Experimental results

Experiments find that Te (A8, direct, thermal gap, 0 K) has a band gap of 0.33 eV. Experiment gives CuInTe2 (298 K) a band gap of 0.95 eV. Experiments find that In0.06Ga0.94As0.71P0.29 (polycrystal, 1e+17 carriers per cm³, direct, n-type Te-doped, cathodoluminescence, 300 K) has a band gap of 1.69 eV. Experiments find that Y2O3 (approximate) has a band gap of 5.6 eV. Experiment gives SnS2 (2H) a band gap of 2.18 eV. Experiment gives RbBr (Fm-3m, NaCl structure) a band gap of 7.51 eV. Experiment gives CuWO4 a band gap of 2.25 eV. Experiment gives CdSe (hexagonal, direct) a band gap of 1.72 eV. Experiment gives Ba3Sn2Sb2Se8 (orthorhombic) a band gap of 0.51 eV. Experiment gives CdTe (direct, approximate value) a band gap of 1.4 eV. Experiment gives KBr (cubic) a band gap of 7.6 eV. Experiment gives BN (hexagonal, few-layer, approximate) a band gap of 5.5 eV. Experiments find that MnTe (F-43m, film, zincblende, approximate, metastable MBE epilayer, 4 K) has a band gap of 3.2 eV. Experiments find that Ga0.64In0.36P (film, indirect, luminescence, 300 K) has a band gap of 2.17 eV. Experiments find that InP (F-43m, zinc blende, direct, extrapolated to 0 K, 0 K) has a band gap of 1.42 eV. Experiment gives Pb0.8Sn0.2Te (Fm-3m, NaCl type, 77 K) a band gap of 0.1 eV.